{"formula": "S (enthalpy of formation of gaseous atoms, 298 K)", "source": "lab-measured", "cohesive energy [kcal/mol]": 67}
{"formula": "C (enthalpy of atomization at 298 K, 298 K)", "source": "lab-measured", "cohesive energy [kcal/mol]": 171}
{"formula": "Pd (Fm-3m, fcc, heat of sublimation)", "source": "lab-measured", "cohesive energy [kcal/mol]": 91}
{"formula": "Fe (enthalpy of vaporization of the solid)", "source": "lab-measured", "cohesive energy [kcal/mol]": 99}
{"formula": "V (atomization enthalpy at 298 K, 298 K)", "source": "lab-measured", "cohesive energy [kcal/mol]": 123}
{"formula": "Te (heat of atomization at 300 K, 300 K)", "source": "lab-measured", "cohesive energy [kcal/mol]": 46}
{"formula": "Pd (heat of sublimation to free atoms, 298 K)", "source": "lab-measured", "cohesive energy [kcal/mol]": 93}
{"formula": "KI (298 K)", "source": "lab-measured", "cohesive energy [kcal/mol]": 124}
{"formula": "Pb (sublimation enthalpy at 298 K, 298 K)", "source": "lab-measured", "cohesive energy [kcal/mol]": 47}
{"formula": "NaCl (experimental atomization energy per formula unit)", "source": "lab-measured", "cohesive energy [kcal/mol]": 153}
{"formula": "Pr (P63/mmc, dhcp, heat of sublimation at 25 C, 298 K)", "source": "lab-measured", "cohesive energy [kcal/mol]": 85}
{"formula": "Na (heat of atomization at 25 C, 298 K)", "source": "lab-measured", "cohesive energy [kcal/mol]": 26}
{"formula": "Lu (sublimation enthalpy at 298 K, 298 K)", "source": "lab-measured", "cohesive energy [kcal/mol]": 102}
{"formula": "Os (at 298.15 K or melting point, whichever is lower)", "source": "lab-measured", "cohesive energy [kcal/mol]": 187}
{"formula": "Pt (heat of atomization at 25 C, 298 K)", "source": "lab-measured", "cohesive energy [kcal/mol]": 135}
{"formula": "In (enthalpy of formation of monatomic gas at 0 K, 0 K)", "source": "lab-measured", "cohesive energy [kcal/mol]": 58}